By experiment, one obtains for BeO (298 K) a Young's modulus of 393 GPa.
Measurements on Fe (α, maximum over crystal directions) yield a Young's modulus of 284 GPa.
By experiment, one obtains for Ti (hcp) a Young's modulus of 108 GPa.
Measurements on Fe (Fm-3m, austenite (fcc), 1258 K) yield a Young's modulus of 112 GPa.
By experiment, one obtains for Cu (fcc) a Young's modulus of 119 GPa.
By experiment, one obtains for U (polycrystal, α, hot rolled, 298 K) a Young's modulus of 203 GPa.
By experiment, one obtains for ZrC (Fm-3m, NaCl type (B1), porous sample, density 6.118 g/cm3, 298 K) a Young's modulus of 318 GPa.
By experiment, one obtains for Si3N4 (amorphous, film, PECVD at 300 °C) a Young's modulus of 210 GPa.
Measurements on Si3N4 (amorphous, film, LPCVD) yield a Young's modulus of 290 GPa.
By experiment, one obtains for Si (float-zone, doped with 2e15 cm-3 nitrogen, 298 K) a Young's modulus of 182 GPa.
Measurements on Pt yield a Young's modulus of 162 GPa.
By experiment, one obtains for Al2O3 (ceramic, dense, grain size 1-2 um, 298 K) a Young's modulus of 422 GPa.
By experiment, one obtains for Si a Young's modulus of 137 GPa.
By experiment, one obtains for InP (F-43m, zincblende, derived from measured elastic constants, along [001], 300 K) a Young's modulus of 61 GPa.
Measurements on SiO2 (amorphous, commercial fused silica, 99.5% SiO2) yield a Young's modulus of 70 GPa.
By experiment, one obtains for B (film, back-calculated from measured composite modulus; vacuum-evaporated film with periodic cracks) a Young's modulus of 379 GPa.
By experiment, one obtains for AsSe (amorphous) a Young's modulus of 13 GPa.
Measurements on Ni (bulk, 300 K) yield a Young's modulus of 208 GPa.
By experiment, one obtains for TaC (face-centered cubic) a Young's modulus of 537 GPa.
By experiment, one obtains for SiO2 (amorphous, fused silica) a Young's modulus of 72 GPa.
Measurements on BeO (ceramic) yield a Young's modulus of 360 GPa.
By experiment, one obtains for Sn (298 K) a Young's modulus of 50 GPa.
Measurements on SiO2 (amorphous, filament) yield a Young's modulus of 72 GPa.
By experiment, one obtains for Cd (93 K) a Young's modulus of 69 GPa.
Measurements on Na (bcc, 90 K) yield a Young's modulus of 8.9 GPa.
Measurements on Ni (film, average in polycrystalline thin film) yield a Young's modulus of 200 GPa.
Measurements on TiC (ceramic) yield a Young's modulus of 380 GPa.
By experiment, one obtains for SiC (polycrystal, MEMS-scale sample) a Young's modulus of 308 GPa.
By experiment, one obtains for Cd (291 K) a Young's modulus of 49 GPa.
Measurements on SiO2 (amorphous, film, PECVD interlevel dielectric) yield a Young's modulus of 60 GPa.
By experiment, one obtains for Be (polycrystal, structural-grade sheet) a Young's modulus of 293 GPa.
By experiment, one obtains for SrHfO3 (polycrystal, perovskite type, 91% dense) a Young's modulus of 220 GPa.